Laboratory data

According to lab measurements, Na2S2O3(H2O)5 (incongruent) has a melting point of 48 °C.

According to lab measurements, Zn(ClO3)2(H2O)4 has a melting point of 53.9 °C.